Laboratory data

In the laboratory, Zn0.98Ga0.07Cr1.92Se4 (Fd-3m, spinel) shows a unit cell of a = 10.497 Å. According to lab measurements, SiC (6H) has a unit cell of a = 3.073 Å, c = 15.118 Å. In the laboratory, S (face-centred orthorhombic) shows a unit cell of c = 24.46 Å. In the laboratory, YBa2Cu3O6 (P4/mmm, tetragonal) shows a unit cell of a = 3.854 Å, c = 11.818 Å. In the laboratory, Ag3.97Ba4Si2Te9 (orthorhombic) shows a unit cell of b = 13.588 Å, c = 10.225 Å. In the laboratory, PuO2 (cubic) shows a unit cell of a = 5.396 Å. In the laboratory, Mn(NH3)6(ClO4)2 (K2PtCl6 type) shows a unit cell of a = 11.58 Å. In the laboratory, Cr3B4 (orthorhombic (η), Ta3B4 type) shows a unit cell of a = 2.984 Å, b = 13.02 Å, c = 2.954 Å.